Measured properties

Experiment gives Rb2FeF5 (powder, for Fe, 300 K) a quadrupole splitting of 0.68 mm/s.
Experiments find that Mg5.7Fe1.3Si8O22(OH)2 (amphibole, octahedral Fe2+, area fraction 0.93, for Fe, 298 K) has a quadrupole splitting of 1.81 mm/s.
Experiment gives YBa2(Cu0.95Fe0.05)3O7 (powder, doublet C; similar for all Fe and oxygen contents, oxygen content nominal, for Fe) a quadrupole splitting of 0.55 mm/s.
Experiments find that Li0.62Ti0.32Fe2.03O4 (Fd-3m, powder, spinel, A site, from magnetic sextet, for Fe, 298 K) has a quadrupole splitting of 0.04 mm/s.
Experiment gives Li2.99Ti2.83Fe0.13O7 (Pnma, ramsdellite, octahedral Fe(II), 74% subspectrum; electrochemically lithiated, for Fe) a quadrupole splitting of 2.7 mm/s.
Experiments find that KAl2(Si3Al)O10(OH)2 (muscovite, Fe2+ impurity on M2 site, for Fe, 298 K) has a quadrupole splitting of 3 mm/s.
Experiments find that RbFeF3 (powder, site II, stress-free, for Fe, 50 K) has a quadrupole splitting of 1.46 mm/s.
Experiments find that Gd1.141Fe4B4 (for Fe, 300 K) has a quadrupole splitting of 0.556 mm/s.
Experiment gives CuFe0.965Ga0.035O2 (magnetically ordered state, same for all three sextets, for Fe, 4.2 K) a quadrupole splitting of 0.53 mm/s.
Experiment gives Fe3Al2Si3O12 (Ia-3d, garnet, eightfold Fe2+, for Fe, 298 K) a quadrupole splitting of 3.51 mm/s.
Experiments find that Zr0.40Cu0.525Fe0.075 (amorphous, for Fe) has a quadrupole splitting of 0.538 mm/s.
Experiment gives Cu2FeSnS4 (stannite, for Fe, 295 K) a quadrupole splitting of 2.9 mm/s.
Experiment gives Fe3O4 (Fe2+ B site, magnetically split, for Fe, 77 K) a quadrupole splitting of 0.76 mm/s.
Experiment gives Fe16N2 (α'', Fe site, 2nd neighbour of N, for Fe, 293 K) a quadrupole splitting of 0.09 mm/s.
Experiments find that SnF2 (α, for Sn) has a quadrupole splitting of 1.561 mm/s.
Experiments find that Cr1.996Fe0.004O3 (R-3c, corundum, paramagnetic state, above Néel temperature, for Fe, 330 K) has a quadrupole splitting of 0.26 mm/s.